| compound | density [g/cm³], experimental |
|---|---|
| V2GeC (211 MAX phase, theoretical density from lattice parameters) | 6.5 |
| NiSO4(H2O)7 | 1.9 |
| TiO2 (theoretical density) | 4.3 |
| Ca60Al40 (amorphous) | 2 |
| CaWO4 (I41/a, scheelite, given as specific gravity) | 6.1 |
| RhP3 | 5.2 |
| Gd (α, 293 K) | 7.9 |
| Pb2As2O7 (288 K) | 6.8 |
| Si3N4 (listed as bulk density) | 3.2 |
| CaTiO3 (Pnma, perovskite) | 4.1 |
| Ag (550 K) | 10 |
| Pb5(PO4)3Cl (P63/m, pyromorphite, specific gravity) | 7 |
| Al2(UO2)3(PO4)2(OH)6(H2O)10 (phuralumite, monoclinic) | 3.5 |
| KMgSO4Cl(H2O)2.75 (C2/m, kainite, 293 K) | 2.1 |
| U(SO4)2(H2O)4 | 3.6 |
| PdBi2 (C2/m, froodite, synthetic, measured) | 12 |
| Np (orthorhombic) | 20 |
| ZnO (hexagonal, 293 K) | 5.6 |
| P (black, orthorhombic) | 2.7 |
| KInSnS4 (trigonal, calculated from X-ray cell) | 3.4 |
| Pu (ε) | 16 |
| Sr2NaNb5O15 (tetragonal tungsten bronze) | 5 |
| W (initial density of shock-wave samples) | 19 |
| LiAlSi2O6 (spodumene, natural gem) | 3.2 |